Laboratory data

According to lab measurements, Bi0.36Pb0.64Sc0.36Ti0.64O3 (ceramic) has a static permittivity of 2010. According to lab measurements, LaAlO3 (room or low temperature, not distinguished) has a static permittivity of 24. In the laboratory, BaZr0.25Ti0.75O3 (film) shows a static permittivity of 635. According to lab measurements, TiO2 (rutile, at 5.5 GHz, in the basal plane, 299 K) has a static permittivity of 85.7. In the laboratory, ZnTiO3 (microwave dielectric resonator) shows a static permittivity of 19. In the laboratory, Ba2NaNb5O15 (along a, 298 K) shows a static permittivity of 242. In the laboratory, MgO (cubic, 298 K) shows a static permittivity of 9.65. According to lab measurements, Sr(Bi0.7Nd0.3)8Ti7O27 (ceramic, microwave frequency) has a static permittivity of 104. In the laboratory, BeO (ceramic, 99.5% beryllia, at 10 GHz) shows a static permittivity of 6.6. According to lab measurements, ZnTe (cubic, low frequency) has a static permittivity of 10.1. According to lab measurements, BN (hexagonal, microwave, real part, 1773 K) has a static permittivity of 4.87. In the laboratory, MgO (at 100 Hz to 100 MHz, 298 K) shows a static permittivity of 9.65. In the laboratory, H2O (polycrystal, ice, from Curie-Weiss fit to data, 273 K) shows a static permittivity of 92.6. In the laboratory, AlN (ceramic, commercial sintered substrate) shows a static permittivity of 8.7. According to lab measurements, Ba0.917Ca0.083TiO3 (ceramic, tetragonal perovskite, poled, free (constant stress), parallel to poling axis) has a static permittivity of 1200. In the laboratory, S (amorphous, at 75 cm wavelength (400 MHz)) shows a static permittivity of 3.8. In the laboratory, BaTiO3 (film, polycrystalline film on Si) shows a static permittivity of 200. In the laboratory, ZnS (at 100 GHz, 298 K) shows a static permittivity of 8.4. According to lab measurements, NaBr has a static permittivity of 6.39. According to lab measurements, PbTiO3 (ceramic, approximate, along polar axis, constant stress (free)) has a static permittivity of 150. In the laboratory, TiO2 (ceramic, at 3 GHz) shows a static permittivity of 104. According to lab measurements, Ba0.8Bi0.1Na0.1TiO3 (ceramic, at 1 kHz, 298 K) has a static permittivity of 1086. In the laboratory, AlN (film, atomic layer deposited film) shows a static permittivity of 8. In the laboratory, BaLa4Ti4O15 (ceramic, at microwave frequency) shows a static permittivity of 46. According to lab measurements, NaCl (Fm-3m, rock salt, at high radio frequency) has a static permittivity of 5.55. In the laboratory, Ba(CoTi)1.2Fe9.6O19 (ceramic, M-type hexaferrite, at 10 MHz, sintered with 3 wt% Bi2O3 and 0.5 wt% Nb2O5, 4.65% porosity, 298 K) shows a static permittivity of 18.3. According to lab measurements, (Pb0.94Sr0.06)(Ti0.47Zr0.53)O3 (ceramic, poled, along poling axis, constant stress) has a static permittivity of 1300. According to lab measurements, Sr4NaLiNb10O30 (at 1 kHz, single-domain, along c, 298 K) has a static permittivity of 3000. In the laboratory, Bi2.5La1.5Ti3O12 (ceramic, at 100 kHz) shows a static permittivity of 168. According to lab measurements, CaF2 (Fm-3m, fluorite, radio frequency) has a static permittivity of 6.79. According to lab measurements, LiNbO3 (unclamped (constant stress), along c, 298 K) has a static permittivity of 32. According to lab measurements, SiO2 (amorphous, film, deposited oxide, at 1 MHz) has a static permittivity of 3.54.